Reported measurements

Experiments find that Si (double donor, singly ionised centre (+/2+), isolated, ground state 1s(A1), for S) has a defect level below the conduction band of 613.5 meV. Experiment gives ZnO (donor, dilute limit, for In) a defect level below the conduction band of 63 meV. Experiment gives Si (Fd-3m, diamond structure, donor, substitutional, for Sb) a defect level below the conduction band of 39 meV. Experiments find that Si (double donor, +/2+, for thermal donor G) has a defect level below the conduction band of 124 meV. Experiment gives SiC (P63mc, 4H, donor, for N) a defect level below the conduction band of 55 meV. Experiment gives Ge (donor, +/0, substitutional, for P) a defect level below the conduction band of 12.9 meV. Experiments find that SnO2 (donor, for H) has a defect level below the conduction band of 50 meV. Experiment gives GaN (donor, ion-implanted, for S) a defect level below the conduction band of 48 meV. Experiment gives AlN (DX- state, for Si) a defect level below the conduction band of 140 meV. Experiments find that GaP (donor, interstitial site A, for Li) has a defect level below the conduction band of 58 meV. Experiment gives GaSb (donor, below the zone-centre conduction edge; state associated with X minima, for S) a defect level below the conduction band of 75 meV. Experiment gives Si (donor, +/0, substitutional, for Sb) a defect level below the conduction band of 42.7 meV. Experiments find that GaAs (donor, Ga site, low temperature, for Ge) has a defect level below the conduction band of 5.882 meV. Experiment gives SiC (4H, donor, cubic site, for N) a defect level below the conduction band of 100 meV. Experiment gives Ge (donor, substitutional, for Sb) a defect level below the conduction band of 9.6 meV. Experiment gives Si (double donor, neutral state (0/+), ground state, for oxygen thermal donor TDD1) a defect level below the conduction band of 69.2 meV.